Experimental results

GeS (298 K) was studied experimentally, and its formation enthalpy equals -17 kcal/mol.
Ca12Al14O33 (298 K) was studied experimentally, and its formation enthalpy equals -4617 kcal/mol.
As measured, NaHg2 is found to have a formation enthalpy of -18.5 kcal/mol.
As measured, CoO (298 K) is found to have a formation enthalpy of -56.9 kcal/mol.
Ca(OH)2 (CdI2 type, 298 K) was studied experimentally, and its formation enthalpy equals -235.5 kcal/mol.
PbI2 (298 K) was studied experimentally, and its formation enthalpy equals -42 kcal/mol.
Al2Se3 (298 K) was studied experimentally, and its formation enthalpy equals -135.5 kcal/mol.
As measured, FeSiO3 (291 K) is found to have a formation enthalpy of -273.5 kcal/mol.
Pb2SiO4 was studied experimentally, and its formation enthalpy equals -326 kcal/mol.
As measured, CaSO4(H2O)2 (298 K) is found to have a formation enthalpy of -482.4 kcal/mol.
SbF3 was studied experimentally, and its formation enthalpy equals -216.5 kcal/mol.
NH4Br (solid, 298 K) was studied experimentally, and its formation enthalpy equals -66 kcal/mol.
As measured, PuF3 (tysonite type) is found to have a formation enthalpy of -375 kcal/mol.
RbBr (298 K) was studied experimentally, and its formation enthalpy equals -95.82 kcal/mol.
SnI2 (298 K) was studied experimentally, and its formation enthalpy equals -34.7 kcal/mol.
As measured, Cd(OH)2 (298 K) is found to have a formation enthalpy of -133.26 kcal/mol.
Al4C3 (critically assessed value, 298 K) was studied experimentally, and its formation enthalpy equals -49.5 kcal/mol.
As measured, MnSO4(H2O) (amorphous, prepared by vacuum dehydration at room temperature, 298 K) is found to have a formation enthalpy of -322.4 kcal/mol.
P4O10 (hexagonal, relative to triclinic red P, 298 K) was studied experimentally, and its formation enthalpy equals -696.4 kcal/mol.
As measured, MgO2 (298 K) is found to have a formation enthalpy of -148.9 kcal/mol.
As measured, SiO2 (α tridymite, 298 K) is found to have a formation enthalpy of -217.27 kcal/mol.
TiO2 (tetragonal, 298 K) was studied experimentally, and its formation enthalpy equals -219 kcal/mol.
Na2ZnO2 (298 K) was studied experimentally, and its formation enthalpy equals -188 kcal/mol.
VOCl2 (298 K) was studied experimentally, and its formation enthalpy equals -165 kcal/mol.
As measured, ZrB2 (298 K) is found to have a formation enthalpy of -73.8 kcal/mol.
LaI3 (298 K) was studied experimentally, and its formation enthalpy equals -157 kcal/mol.
As measured, NiP2 (298 K) is found to have a formation enthalpy of -30.9 kcal/mol.
As measured, Sb2Te3 (reduced to 298 K from high-temperature data, 298 K) is found to have a formation enthalpy of -14 kcal/mol.
Bi2O3 (α, monoclinic, 298 K) was studied experimentally, and its formation enthalpy equals -137.9 kcal/mol.
TeO2 (298 K) was studied experimentally, and its formation enthalpy equals -78 kcal/mol.
As measured, Rb2O2 is found to have a formation enthalpy of -118.1 kcal/mol.
As measured, Mg(OH)2 is found to have a formation enthalpy of -217.32 kcal/mol.